Pd0.9384Ni0.0616 | experimental | magnetic order ferromagnetic
Pd(SO3F)2 (observed below 40 K) | experimental | magnetic order ferromagnetic
Fe1.5Ti0.5O3 (ilmenohematite) | experimental | magnetic order ferrimagnetic
HoB2C2 (coexists with antiferroquadrupolar order) | experimental | magnetic order antiferromagnetic
SrFe12O19 (magnetoplumbite (M-type)) | experimental | magnetic order ferrimagnetic
Pt3Fe (Pm-3m, L1_2, fully ordered, not cold worked) | experimental | magnetic order antiferromagnetic
CoNb3S6 | experimental | magnetic order antiferromagnetic
NdCo4B | experimental | magnetic order ferromagnetic
Na2Fe5Si8O22(OH)2 (crocidolite, natural fibrous mineral, ordered at liquid helium temperatures) | experimental | magnetic order antiferromagnetic
VOCl (bulk, orthorhombic layered) | experimental | magnetic order antiferromagnetic
V6O13 | experimental | magnetic order antiferromagnetic
EuPd2Ge (Pnma, Fe3C type) | experimental | magnetic order antiferromagnetic
DyGa2 (hexagonal) | experimental | magnetic order antiferromagnetic
FeMn (fcc) | experimental | magnetic order antiferromagnetic
Y0.2La0.2Tb0.2Pr0.2Nd0.2MnO3 (perovskite, long-range order; magnetometry suggests mixed-phase ground state) | experimental | magnetic order antiferromagnetic
LuMn2Si2 | experimental | magnetic order antiferromagnetic
BiCrO3 (C2/c, monoclinic) | experimental | magnetic order antiferromagnetic
MnBi (atomically ordered state) | experimental | magnetic order ferromagnetic
FePt (fcc, atomically disordered) | experimental | magnetic order ferromagnetic
FePd (Fm-3m, A1 (disordered fcc)) | experimental | magnetic order ferromagnetic
MnBi2Te4 (antiferromagnetic coupling between layers) | experimental | magnetic order antiferromagnetic
Rb2Co0.91Mg0.09F4 (I4/mmm, K2NiF4 type) | experimental | magnetic order antiferromagnetic
Sr8Fe3N8 (monoclinic Sr8[FeN3]2[FeN2]) | experimental | magnetic order antiferromagnetic
CeC2 (tetragonal) | experimental | magnetic order antiferromagnetic